Measured properties

[experimental] C (graphite, pi plasmon only, small q, in the basal plane): bulk plasmon energy = 7 eV
[experimental] Ag (film, volume plasmon, shifted by d-band transitions): bulk plasmon energy = 3.78 eV
[experimental] Na (sodium metal formed in electron-irradiated NaBr foil): bulk plasmon energy = 5.7 eV
[experimental] Pd (film, volume plasmon from optical data, not electron energy loss): bulk plasmon energy = 7.6 eV
[experimental] Rh (Fm-3m, fcc, low-energy volume plasmon, another lies higher): bulk plasmon energy = 8.8 eV
[experimental] LiF: bulk plasmon energy = 25.3 eV
[experimental] Ag: bulk plasmon energy = 3.74 eV
[experimental] Pb: bulk plasmon energy = 14 eV
[experimental] Li (at zero wave vector): bulk plasmon energy = 7.08 eV
[experimental] Zn: bulk plasmon energy = 17.2 eV
[experimental] TiSi2 (film, main loss peak position at 2 keV primary energy): bulk plasmon energy = 19 eV
[experimental] Al3Li (Pm-3m, δ' (L12), precipitate phase in Al alloy): bulk plasmon energy = 14.2 eV
[experimental] Na: bulk plasmon energy = 6 eV
[experimental] Al0.44Ga0.56N (film): bulk plasmon energy = 20.25 eV
[experimental] GaAs (amorphous): bulk plasmon energy = 15.5 eV
[experimental] Eu: bulk plasmon energy = 8.5 eV